Experimental results

formula	monoclinic angle β (measured) [°]
BaTi2O5 (monoclinic)	103
Zn(NH3)2(NH2)Br	93
Pb21Sb23S55Cl (dadsonite)	96
NaAl3(PO4)2(OH)4 (brazilianite, monoclinic)	97
K4Na4Al8Si8O32(H2O)10 (amicite)	88
Gd4B4O11F2	91
LiAlSi2O6 (α-spodumene)	110
IrBr3 (AlCl3 type)	109
In(PO3)3 (C form)	98
CaSnSiO5 (malayaite, monoclinic setting with a > c)	114
Bi7In3Pb4S18 (In partially substituted by Bi)	97
In4(P2S6)3 (low-temperature monoclinic, alternative cell setting, a and c interchanged)	108
Pd45Sn16Te39 (monoclinic)	72
Fe0.95Cu0.05NbO4 (polycrystal, monoclinic, nominal composition, 298 K)	90
Rb9O2 (223 K)	104
PbCu(SeO4)(OH)2 (franksousaite, monoclinic)	103
NaScBP2O6(OH)3(HO)PO3 (monoclinic)	94
(NH4)2Cr2O7	94
Tm3Cu4Sn4 (powder, monoclinic, I12/m1 cell setting, 295 K)	91
Ca2Sb2S5	111
Ba(IO3)2(H2O)	92
NiWO4	90
NaCdSbS3 (monoclinic)	103
AlSeBr (monoclinic)	94